The band gap of UPd2Si2 is 0 eV, as it is metallic.

PdSe2 has a band gap of approximately 0.4 eV.